Experimental results

Researchers measured Bi2.1Sr1.9CuO6 (Bi-2201, nominally 6) and found that its melting point is 914 °C.